Experimental results

compound, source, heat of adsorption [kcal/mol]
"C (powder, graphite, graphitized carbon black, zero coverage, for (C2H5)2O)", measured, 8.9
"Cr2O3 (chemisorption, low coverage, surface pre-reduced in hydrogen, for O2, 298 K)", measured, 98